Experimental results

Task: give the experimental result for ZnSe.
Answer: hole mass 0.75 m_e

Q: What hole mass has been measured for Ge?
A: 0.354 m_e.

Q: What hole mass has been measured for ZnS (P63mc, wurtzite, A valence band, along c)?
A: 1.4 m_e.

Task: give the experimental result for Ga0.5In0.5Sb (polycrystal, 1.8e+19 carriers per cm³, p-type, 300 K).
Answer: hole mass 0.28 m_e